Measured properties

According to lab measurements, CaFeAlSiO6 (pyroxene, against Fe metal; tetrahedral Fe3+, for Fe, 298 K) has an isomer shift of 0.22 mm/s. According to lab measurements, KMg3FeSi3O10(OH)2 (ferriphlogopite, relative to metallic iron; Fe3+, tetrahedral site, for Fe, 298 K) has an isomer shift of 0.17 mm/s. According to lab measurements, Si (dilute 197Au impurity in the host lattice, against metallic gold, for Au) has an isomer shift of 3.3 mm/s. In the laboratory, EuF3 (151Eu, relative to EuS, for Eu) shows an isomer shift of 11.5 mm/s. According to lab measurements, Ca0.2Fe1.9Mg0.1Si3.6Al0.4O10(OH)2 (smectite, against Fe metal; octahedral Fe3+, 65% of area, for Fe, 298 K) has an isomer shift of 0.37 mm/s. In the laboratory, Lu2Fe14B (4c site, vs 57Co in Pd source, for Fe, 298 K) shows an isomer shift of -0.26 mm/s. In the laboratory, ICl (against ZnTe, 129I scale, for I) shows an isomer shift of 1.73 mm/s. In the laboratory, Fe0.93O (wüstite, rock-salt type, relative to Fe metal; Fe2+ site B, fit with two Fe2+ doublets and Fe3+ singlet, for Fe, 297 K) shows an isomer shift of 0.86 mm/s.